Laboratory data

composition & method & elastic constant C44 [GPa] \\
\hline
VC0.84 (298 K) & experiment & 155 \\
Li2B4O7 (tetragonal) & experiment & 57.3 \\
(Mg0.85Fe0.11)2SiH0.16O4 (Fd-3m, ringwoodite, hydrous, 298 K) & experiment & 112 \\
TiC & experiment & 177 \\
Pb0.9823Tl0.0177 (296 K) & experiment & 14.71 \\
B (R-3m, β-B) & experiment & 198 \\
Al (773.2 K) & experiment & 20.63 \\
(ZrO2)0.8792(Y2O3)0.1208 (cubic, 673 K) & experiment & 56.4 \\
Ne (fcc, 24 K) & experiment & 0.63 \\
Cr (adiabatic, 77 K) & experiment & 103.2 \\
Si (adiabatic, 298 K) & experiment & 79.6 \\
CdTe (cubic, 298 K) & experiment & 19.94 \\
NaI (300 K) & experiment & 7.33 \\
Hf (P63/mmc, hcp, contains 4.1 mass% Zr, 73 K) & experiment & 59.5 \\
MnO (500 K) & experiment & 76.5 \\
BaTiO3 (tetragonal, constant electric field) & experiment & 54.3 \\
ZnS (F-43m, zincblende) & experiment & 44.8 \\
Ca3Rh4Sn13 (200 K) & experiment & 18.6 \\
SiO2 (quartz) & experiment & 59 \\
Si3N4 (β) & experiment & 108 \\
Ti0.731Nb0.224Zr0.019Ta0.007O0.019 (Im-3m, β (bcc)) & experiment & 34 \\
BaSO4 (barite, 378 K) & experiment & 12.07 \\
BaF2 (cubic, 298 K) & experiment & 25.35 \\
CuCl & experiment & 15.35 \\